Experimental results

## Pb (Fm-3m, fcc, self-diffusion, for Pb)
Lab-measured results
activation energy of diffusion: 1.13 eV

## KBr (for H2O, 453 to 873 K)
Lab-measured results
activation energy of diffusion: 0.69 eV

## Cu (for Fe, 973 to 1348 K)
Lab-measured results
activation energy of diffusion: 2.2463 eV

## Si0.76Ge0.24 (for P, 1073 to 1173 K)
Lab-measured results
activation energy of diffusion: 4.01 eV